Values from experiment

composition & method & Curie-Weiss temperature [K] \\
\hline
Gd2BrC & experiment & 123 \\
NiRh2O4 (tetragonally distorted spinel) & experiment & -20 \\
CrBr3 (hexagonal) & experiment & 47 \\
SrFe4Sb12 (Im-3, filled skutterudite) & experiment & 53 \\